Experimental results

compound	ferroelectric Curie temperature (lab-measured) [K]
Mg3B7O13Cl (boracite, first-order -43m to mm2 transition)	538
SbS0.7Se0.3I	194